Laboratory data

## Si (enthalpy of atomization at room temperature, 298 K)
Measured results
cohesive energy: 456 kJ/mol